Measured properties

formula	density (measured) [g/cm³]
WC (hexagonal, theoretical (fully dense))	15.7
CoI2 (alpha, 298 K)	5.584
VI2 (P-3m1, CdI2 type, 293 K)	5
ThPb (I41/amd, powder, tetragonal, related to α-ThSi2, X-ray density)	12.51